| Crystal | Bandgap (eV) |
|---|---|
| Cs2SnS14 | 2.44 |
| SnSe | 0.9 |